Task: give the experimental result for GaAs (at 250 nm).
Answer: refractive index 2.654

Task: give the experimental result for CaMoO4 (at 587.56 nm, in the basal plane, 292.65 K).
Answer: refractive index 1.9789

Q: What refractive index has been measured for NaYCO3F2 (at 589 nm, least principal value)?
A: 1.457.

Q: What refractive index has been measured for As40S30Se30 (amorphous, at 1550 nm)?
A: 2.62.

Task: give the experimental result for Li1.9Al10.7O17 (β''-alumina, along c).
Answer: refractive index 1.627

Q: What refractive index has been measured for InP (at 1030 nm)?
A: 3.297.

Q: What refractive index has been measured for ZnS (average index)?
A: 2.4.

Task: give the experimental result for Li2SO4(H2O) (at 1530 nm, greatest principal value, 298 K).
Answer: refractive index 1.4708

Task: give the experimental result for Al2(SO4)3(H2O)18 (at 589 nm, alunogenite, middle principal value).
Answer: refractive index 1.474

Q: What refractive index has been measured for Nd2O3 (film, at 500 nm, substrate at 30 C)?
A: 1.79.

Task: give the experimental result for KH2PO4 (at 600 nm, along c).
Answer: refractive index 1.468

Q: What refractive index has been measured for CaF2 (wavelength not stated; range 0.2-8 um)?
A: 1.41.

Q: What refractive index has been measured for Li4SiO4 (single value listed)?
A: 1.6.

Task: give the experimental result for CaF2 (at 546 nm, 297 K).
Answer: refractive index 1.4349

Q: What refractive index has been measured for ZnS (at 60 nm, cubic)?
A: 0.783.

Task: give the experimental result for InP (at 317.9 nm, 524 K).
Answer: refractive index 3.1336

Task: give the experimental result for MgSO4(H2O)7 (P212121, at 687 nm, epsomite, middle principal value).
Answer: refractive index 1.4523

Q: What refractive index has been measured for Na0.558Ca0.442Al1.442Si2.558O8 (at 589 nm, low plagioclase (andesine), least principal value)?
A: 1.5516.

Task: give the experimental result for CaCO3 (R-3c, at 257 nm, calcite, along c).
Answer: refractive index 1.53

Q: What refractive index has been measured for NaI?
A: 1.85.

Q: What refractive index has been measured for NaCaB5O7(OH)4(H2O)3 (P21/c, at 589 nm, probertite, greatest principal value)?
A: 1.544.

Task: give the experimental result for MgSO4(H2O)7 (P212121, at 687 nm, epsomite, greatest principal value).
Answer: refractive index 1.4572

Q: What refractive index has been measured for SiC (at 589 nm, moissanite, hexagonal, mean index)?
A: 2.66.

Task: give the experimental result for KH2AsO4 (at 546.1 nm, approximate value, in the basal plane, 298 K).
Answer: refractive index 1.57

Q: What refractive index has been measured for Os (polycrystal, at 729 nm)?
A: 3.7.

Task: give the experimental result for SiO2 (at 589 nm, tridymite, synthetic, middle principal value).
Answer: refractive index 1.47

Task: give the experimental result for Ca(H2PO4)2 (at 589 nm, triclinic, least principal value).
Answer: refractive index 1.547

Q: What refractive index has been measured for La0.18Y1.82O3 (polycrystal, at 4000 nm, 298 K)?
A: 1.847.

Task: give the experimental result for K2CO3 (at 589 nm).
Answer: refractive index 1.531

Q: What refractive index has been measured for InP (at 399.9 nm, 300 K)?
A: 4.377.

Q: What refractive index has been measured for ZnS (at 10600 nm, α (hexagonal), in the basal plane)?
A: 2.213.

Q: What refractive index has been measured for MgAl2O4 (at 589 nm, spinel, pale pink gem)?
A: 1.715.